- KAl2(AlSi3O10)(OH)2 (muscovite, mean over octahedral Al site, for Al-O): bond length (experimental) 1.925 Å
- Al3Zr4 (Al3Zr4 type (hP7), for Al-Al): bond length (experimental) 2.72 Å
- CoSe (P63/mmc, NiAs type, for Co-Se): bond length (experimental) 2.48 Å
- Yb3Al5O12 (Al(1) site, for Al-O): bond length (experimental) 1.935 Å
- YPO4 (I41/amd, zircon type, shorter of two distances in YO8, four bonds, for Y-O): bond length (experimental) 2.3 Å
- BaBr2 (Pnma, PbCl2 type, mean over 9-coordinate shell, for Ba-Br): bond length (experimental) 3.38 Å
- ICl (β, intramolecular, second of two inequivalent molecules, for I-Cl): bond length (experimental) 2.351 Å
- KLuNb6Cl18 (mean within Nb6 cluster, for Nb-Nb): bond length (experimental) 2.916 Å
- FeSi2 (P4/mmm, α, for Fe-Si): bond length (experimental) 2.36 Å
- Hg (rhombohedral, shorter of two distances, stated as at the melting point, for Hg-Hg): bond length (experimental) 3.01 Å
- LiNi0.75Co0.15Mn0.1O2 (R-3m, 3a site, average over mixed cations, for Ni-O): bond length (experimental) 1.9764 Å
- Ba2FeMoO6 (I4/mmm, tetragonal double perovskite, apical O1, x2, for Fe-O, 290 K): bond length (experimental) 2.09 Å